Experimental results

RuB2 (RuB2 type) by measurement -> unit cell a = 4.644 Å, b = 2.867 Å, c = 4.045 Å
Ca (Fm-3m, fcc (A1), 298 K) by measurement -> unit cell a = 5.588 Å